| Crystal | Eg (eV) |
|---|---|
| Y2Ti2O5S2 | 1.9 |
| TlS | 0.9 |